Reported measurements

## PdSbTe (C2)
Experimental results
superconducting temperature: 1.2 K

## TaB (α-TlI type)
Experimental results
superconducting temperature: 4 K

## TaH0.08 (body-centred cubic)
Experimental results
superconducting temperature: 3.26 K

## PbMo6S8
Experimental results
superconducting temperature: 12.6 K